Laboratory data

## CdS (F-43m, film, zincblende, approximate, MBE layers on InP(110))
Measured results
zone-centre LO phonon: 305 cm⁻¹

## KCl
Measured results
zone-centre LO phonon: 213 cm⁻¹

## AlAs (300 K)
Measured results
zone-centre LO phonon: 404 cm⁻¹

## CdS0.77Se0.23 (upper of two modes, polarization not determined)
Measured results
zone-centre LO phonon: 298 cm⁻¹

## GaAs (approximate, laser-mixed contact sample, 298 K)
Measured results
zone-centre LO phonon: 293 cm⁻¹

## KBr (Fm-3m, NaCl structure)
Measured results
zone-centre LO phonon: 166 cm⁻¹

## SrO
Measured results
zone-centre LO phonon: 487 cm⁻¹

## CsCl
Measured results
zone-centre LO phonon: 165 cm⁻¹

## GaN (P63mc, film, wurtzite, E1, film on sapphire)
Measured results
zone-centre LO phonon: 745 cm⁻¹

## GaAs (300 K)
Measured results
zone-centre LO phonon: 292 cm⁻¹

## SiC (F-43m, film, zincblende)
Measured results
zone-centre LO phonon: 969 cm⁻¹

## ZnO (P63mc, wurtzite, E1, 298 K)
Measured results
zone-centre LO phonon: 588 cm⁻¹

## CsCl (Pm-3m, CsCl type)
Measured results
zone-centre LO phonon: 161 cm⁻¹

## Al0.68Sc0.32N (P63mc, film, wurtzite, quasi-A1(LO), c-axis textured sputtered film under residual stress)
Measured results
zone-centre LO phonon: 824.5 cm⁻¹

## GaN (F-43m, zincblende, 300 K)
Measured results
zone-centre LO phonon: 741 cm⁻¹

## Ge (Fd-3m, diamond)
Measured results
zone-centre LO phonon: 305 cm⁻¹